Laboratory data

According to lab measurements, Pd (293 K) has a density of 12 g/cm³.
In the laboratory, U6O17(H2O)10 (ianthinite) shows a density of 5.2 g/cm³.